Laboratory data

Pb0.9955Eu0.0045Se (interband magneto-optics, 1.7 K) by measurement -> band gap 0.19 eV